compound & method & refractive index \\
\hline
RbI (at 2000 nm) & experiment & 1.615 \\
CaF2 (Fm-3m, at 589.3 nm, fluorite, in air) & experiment & 1.4339 \\
AgI (at 589 nm, hexagonal, along c) & experiment & 2.229 \\
CdSe (at 10000 nm, hexagonal, point group 6mm, along c) & experiment & 2.4475 \\
Ca3Cr2(SiO4)3 (at 589 nm, garnet) & experiment & 1.87 \\
Ge (at 6000 nm) & experiment & 4.01 \\
Ta2O5 (amorphous, film, at 550 nm, dual ion beam sputtered, as deposited) & experiment & 2.14 \\
Fe(ClO4)2(H2O)6 (at 589 nm, middle principal value) & experiment & 1.493 \\